Measured properties

composition & method & melting point [°C] \\
\hline
Ge & experiment & 936 \\
NH4HCO3 (rapid heating) & experiment & 107 \\
Nd2O3 & experiment & 2250 \\
KCdCl3 & experiment & 430 \\